Experimental results

When SnO (red, relative to alpha-Sn, for Sn) is measured, the isomer shift is 0.6 mm/s.